Laboratory data

[measured] NiTe1.1 (298.82 K): heat capacity = 54.31 J/(mol K)
[measured] CuCl (298 K): heat capacity = 49.8 J/(mol K)
[measured] Li3N (298 K): heat capacity = 77 J/(mol K)
[measured] HgS: heat capacity = 50.4 J/(mol K)
[measured] U (room temperature or 0-100 C mean): heat capacity = 27.9 J/(mol K)
[measured] AlBr3 (298 K): heat capacity = 102 J/(mol K)
[measured] B2O3 (amorphous, 298 K): heat capacity = 62.969 J/(mol K)
[measured] MoO3 (273 K): heat capacity = 77.14 J/(mol K)
[measured] Li (323 K): heat capacity = 26.32 J/(mol K)
[measured] K2SO4 (Pnma, α (arcanite), orthorhombic, 298.15 K): heat capacity = 131.32 J/(mol K)
[measured] Pt (bulk, 298 K): heat capacity = 26.1 J/(mol K)
[measured] HgO (red, orthorhombic): heat capacity = 44.1 J/(mol K)
[measured] PbS (Fm-3m, galena): heat capacity = 50 J/(mol K)
[measured] Th (fcc, 293 K): heat capacity = 27.4 J/(mol K)
[measured] K2O2 (298 K): heat capacity = 100 J/(mol K)
[measured] TlNO3 (290.6 K): heat capacity = 98 J/(mol K)
[measured] V (mean over the range, 273 to 373 K): heat capacity = 24.9 J/(mol K)
[measured] MoSi2 (97.8% MoSi2, with Fe2O3 and SiO2 impurities, 303 K): heat capacity = 64.8 J/(mol K)
[measured] AlF3: heat capacity = 82.8 J/(mol K)
[measured] Ce (293 K): heat capacity = 24.7 J/(mol K)
[measured] MgO (microcrystalline): heat capacity = 38.48 J/(mol K)
[measured] VC0.88 (300 K): heat capacity = 30.98 J/(mol K)
[measured] Dy (α, 298 K): heat capacity = 27.7 J/(mol K)
[measured] Cr (purity > 99.9%, 273 K): heat capacity = 22.58 J/(mol K)
[measured] SiO2 (quartz, mean over temperature range, 293 to 323 K): heat capacity = 46.77 J/(mol K)
[measured] Yb (Fm-3m, fcc, 298 K): heat capacity = 26.8 J/(mol K)
[measured] MoO3 (298 K): heat capacity = 75.08 J/(mol K)
[measured] Ca(OH)2 (constant value given for whole range, 276 to 373 K): heat capacity = 89.5 J/(mol K)
[measured] CaNa(PO3)3 (crystalline fiber): heat capacity = 240 J/(mol K)
[measured] Ba (298 K): heat capacity = 28.07 J/(mol K)
[measured] Y (P63/mmc, hcp): heat capacity = 26.7 J/(mol K)
[measured] Ge (273 K): heat capacity = 21.94 J/(mol K)